Reported measurements

compound, source, linear thermal expansion coefficient [10⁻⁶/K]
"BaTi4(PO4)6 (ceramic, NZP type, bulk, 301 to 1273 K)", experimental, 2.4
Y (hcp), experimental, 10.6
CaB6 (cubic), experimental, 6.48
"ErAs (film, approximate, 72 A epitaxial layer on GaAs)", experimental, 12
"Si (Fd-3m, diamond, 850 K)", experimental, 4.08
"Al6Si2O13 (ceramic, mullite, bulk density 2.82 g/cm3, 298 to 473 K)", experimental, 3.7
"LiN2H5SO4 (β, orthorhombic, along a, 298 K)", experimental, 18.7
"Al (fcc, 99.996% purity, 293 to 573 K)", experimental, 25.4
Be (298 K), experimental, 10
LaAlO3 (hexagonal), experimental, 9
"SiO2 (amorphous, fused silica, 673 to 873 K)", experimental, 0.52
BaZrO3 (298 to 1000 K), experimental, 7.13
"LiYF4 (tetragonal, along c)", experimental, 8.3
"ZnS (F-43m, polycrystal, zincblende, CVD multispectral grade, 293 to 773 K)", experimental, 7.85
"Ta (Im-3m, bcc, 2500 K)", experimental, 9.39
Cu (413 K), experimental, 17.7
"Ir0.616Rh0.384 (polycrystal, 25 wt% Rh, 2083 K)", experimental, 9.44
"Ni (polycrystal, fcc, 99.97% min purity commercial nickel, 294 to 589 K)", experimental, 14.4
"Ti (polycrystal, commercially pure, ASTM grade 4, 293 to 588 K)", experimental, 9.3
"Al2O3 (R-3c, corundum)", experimental, 8.9
ZrW2O8, experimental, -9
"SiC (ceramic, hot pressed)", experimental, 4.32
"Al2O3 (ceramic, 99.5% pure, 298 K)", experimental, 6
"YbBa2Cu3O7 (oxygen-deficient, O7-delta, 303 to 1173 K)", experimental, 15